| composition | superconducting temperature [K], lab-measured |
|---|---|
| Y1.2Mo6S8 (hR15) | 3 |